Values from experiment

RbF | lab-measured | elastic constant C44 9.1 GPa
MgGa2O4 (spinel, 295 K) | lab-measured | elastic constant C44 130 GPa